- CdSe (at 900 nm): birefringence (measured) 0.0195
- Be3Al2Si6O18 (P6/mcc, beryl, aquamarine variety, natural gem): birefringence (measured) 0.006
- KAl3Si3O10(OH)2 (at 589 nm, muscovite): birefringence (measured) 0.043
- FeO(OH) (at 589 nm, lepidocrocite, gamma minus alpha): birefringence (measured) 0.57
- NaNO3 (at 589 nm, soda niter): birefringence (measured) 0.251
- CaCO3 (R-3c, calcite, optically negative): birefringence (measured) 0.172
- Mg3Si2O5(OH)4 (at 589 nm, serpentine): birefringence (measured) 0.013
- ZrO2 (P21/c, at 589 nm, baddeleyite): birefringence (measured) 0.07
- Be3Al2Si6O18 (beryl (morganite), pink natural gem variety, manganese impurities): birefringence (measured) 0.008
- TiO2 (P42/mnm, at 589 nm, rutile, maximum birefringence): birefringence (measured) 0.287
- CdI2 (at 400 nm, approximate, uniaxial negative, near absorption threshold): birefringence (measured) 0.3
- S (at 589 nm, orthorhombic): birefringence (measured) 0.287
- SiO2 (at 589 nm, α-quartz): birefringence (measured) 0.0091
- KAl3Si3O10(OH)2 (muscovite, representative value for natural mineral): birefringence (measured) 0.038
- NaNO3 (nitratite): birefringence (measured) 0.251
- Be3Al2Si6O18 (P6/mcc, at 589 nm, beryl, aquamarine variety): birefringence (measured) 0.006
- Ca2Fe5Si8O22(OH)2 (actinolite): birefringence (measured) 0.02
- SiO2 (at 589 nm, cristobalite (tetragonal)): birefringence (measured) 0.003
- CaCO3 (R-3c, calcite, average value for the natural mineral): birefringence (measured) 0.172
- BaCO3 (at 589 nm, witherite): birefringence (measured) 0.148
- SrSO4 (celestine): birefringence (measured) 0.01
- CaAl2Si2O8 (at 589 nm, anorthite): birefringence (measured) 0.015
- BaTiO3 (at 546 nm, flux-grown, ferroelectric phase): birefringence (measured) 0.056
- MgCO3 (at 589 nm, magnesite): birefringence (measured) 0.2